UFe₄P₁₂'s forbidden gap is about 0.05 eV. For iron ditelluride, Eg = 0.92 eV.